Reported measurements

Measurements on Cu3BiS3 (wittichenite, after surface cleaning) yield an ionisation energy of 5.18 eV.
By experiment, one obtains for NaI an ionisation energy of 7.26 eV.
Measurements on Zn2Mo3O8 (film, polycrystalline film) yield an ionisation energy of 6.3 eV.
By experiment, one obtains for GaP an ionisation energy of 6.05 eV.
Measurements on CuSbS2 (surface cleaned in vacuo, no thermal treatment, Sb- and S-rich surface) yield an ionisation energy of 4.98 eV.
Measurements on InSb (photoemission threshold) yield an ionisation energy of 4.8 eV.
Measurements on CuO (photoemission threshold) yield an ionisation energy of 5.34 eV.
By experiment, one obtains for Si ((111) face, 2x1 reconstruction) an ionisation energy of 5.24 eV.
By experiment, one obtains for CdTe (F-43m, zincblende) an ionisation energy of 5.78 eV.
Measurements on CdTe (photoemission threshold) yield an ionisation energy of 5.9 eV.
By experiment, one obtains for Si an ionisation energy of 5.12 eV.
Measurements on GaP (approximate) yield an ionisation energy of 6 eV.